Er2Ti2S2O5 and ZrS3 have band gaps of 1.94 and 2.1 eV, respectively.